| composition | heat of fusion [kJ/mol], experimental |
|---|---|
| BeBr2 (orthorhombic) | 10 |
| Bi2Te3 (R-3m) | 118.62 |
| TiO2 (rutile) | 67 |
| Fe2SiO4 (Pnma, fayalite) | 92 |
| B2O3 (hexagonal) | 23.01 |
| AlCl3 | 35.1 |
| Na2SO4(H2O)10 (P21/c, incongruent, melts in its own crystal water) | 69 |
| Sn2SbS2I3 (orthorhombic) | 53.4 |
| MoO3 | 48.7 |
| KBr | 25.52 |
| KHF2 | 6.62 |
| WOF4 | 6 |